Measured properties

Measurements on Na yield a linear thermal expansion coefficient of 71.1 10⁻⁶/K. By experiment, one obtains for HfSiO4 (298 to 773 K) a linear thermal expansion coefficient of 2.95 10⁻⁶/K. By experiment, one obtains for MoSi2 (ceramic, 293 to 1273 K) a linear thermal expansion coefficient of 9.2 10⁻⁶/K. Measurements on SmBaCo2O5 (layered double perovskite, oxygen content 5+delta) yield a linear thermal expansion coefficient of 20 10⁻⁶/K. By experiment, one obtains for Be (I-70 grade, 298 K) a linear thermal expansion coefficient of 11.3 10⁻⁶/K. Measurements on Si3N4 (mean, within about 25-1000 C) yield a linear thermal expansion coefficient of 3 10⁻⁶/K. By experiment, one obtains for PuP (Fm-3m, NaCl type) a linear thermal expansion coefficient of 9.7 10⁻⁶/K. Measurements on Ir (mean coefficient) yield a linear thermal expansion coefficient of 6.2 10⁻⁶/K. By experiment, one obtains for Al2O3 a linear thermal expansion coefficient of 6.75 10⁻⁶/K. Measurements on Mo (8 K) yield a linear thermal expansion coefficient of 0.0054 10⁻⁶/K. By experiment, one obtains for Fe2O3 (polycrystal, anisotropic mean, 273 K) a linear thermal expansion coefficient of 9 10⁻⁶/K. By experiment, one obtains for Bi (mean over crystal directions, 273 to 373 K) a linear thermal expansion coefficient of 13.16 10⁻⁶/K. Measurements on Ta2N (approximate, 294 to 1644 K) yield a linear thermal expansion coefficient of 4.7 10⁻⁶/K. By experiment, one obtains for Mg0.9Fe0.1SiO3 (perovskite, along c, 100 to 250 K) a linear thermal expansion coefficient of 4.5 10⁻⁶/K. Measurements on Fe (high purity iron, 273 to 973 K) yield a linear thermal expansion coefficient of 14.5 10⁻⁶/K. By experiment, one obtains for C (Fd-3m, polycrystal, diamond, 298 to 473 K) a linear thermal expansion coefficient of 2 10⁻⁶/K.